{"formula": "NaBF4 (Cmcm, orthorhombic)", "source": "experimental", "density [g/cm³]": 2.47}
{"formula": "Ge15Ga10Te75 (amorphous)", "source": "experimental", "density [g/cm³]": 5.525}
{"formula": "UAl8Mn4 (I4/mmm, ThMn12 type)", "source": "experimental", "density [g/cm³]": 5.6}
{"formula": "LiAlSiO4 (high eucryptite)", "source": "experimental", "density [g/cm³]": 2.31}
{"formula": "Ca0.92Sr0.01Ce1.12La0.84Pr0.05(CO3)3F2 (parisite)", "source": "experimental", "density [g/cm³]": 4.14}
{"formula": "Hg(ClO3)2", "source": "experimental", "density [g/cm³]": 5}
{"formula": "Na2HPO4(H2O)7 (monoclinic)", "source": "experimental", "density [g/cm³]": 1.68}
{"formula": "Na2ZrSiO5 (orthorhombic)", "source": "experimental", "density [g/cm³]": 3.605}